Task: give the experimental result for ZnO (P63mc, zincite, adiabatic, 298 K).
Answer: bulk modulus 143.5 GPa

Task: give the experimental result for YbSe (Fm-3m).
Answer: bulk modulus 61 GPa

Task: give the experimental result for Hf (298 K).
Answer: bulk modulus 111 GPa

Q: What bulk modulus has been measured for Si3N4 (γ)?
A: 300 GPa.

Task: give the experimental result for Cs (Im-3m, bcc, 4.2 K).
Answer: bulk modulus 2.3 GPa

Q: What bulk modulus has been measured for Cr2O3?
A: 232.5 GPa.

Task: give the experimental result for Cu (fcc, adiabatic).
Answer: bulk modulus 134 GPa

Task: give the experimental result for KNbO3 (orthorhombic, isothermal, Murnaghan fit to 12 GPa, 300 K).
Answer: bulk modulus 143 GPa